Experimental results

NaBr (Fm-3m, NaCl type, for Br, 923 to 1023 K) | experimental | activation energy of diffusion 1.7 eV
Si (intrinsic diffusion, average of several experimental sources, for As) | experimental | activation energy of diffusion 4.14 eV
LiBr (intrinsic range, half defect formation plus vacancy migration energy, for Li) | experimental | activation energy of diffusion 1.4 eV
Cr2O3 (polycrystal, α, for O) | experimental | activation energy of diffusion 4.3841 eV
SiO2 (amorphous, for H2) | experimental | activation energy of diffusion 0.69 eV
Cu (for O, 1073 to 1273 K) | experimental | activation energy of diffusion 0.71247 eV
Ni (for H, 623 to 923 K) | experimental | activation energy of diffusion 0.412 eV
GaAs (interstitial diffusion, for Cu) | experimental | activation energy of diffusion 0.53 eV
Ge (for O, 1073 to 1173 K) | experimental | activation energy of diffusion 2.076 eV
Ge (effective, interstitial-controlled dissociative mode, intrinsic, for Cu) | experimental | activation energy of diffusion 0.084 eV
Si (vacancy mechanism, for P) | experimental | activation energy of diffusion 3.66 eV
Si (isolated interstitial oxygen, for O) | experimental | activation energy of diffusion 2.53 eV